Reported measurements

- LiI (cation vacancy, for Li): vacancy migration energy (experimental) 8.8 kcal/mol
- CsBr (anion vacancy, for Br): vacancy migration energy (experimental) 6 kcal/mol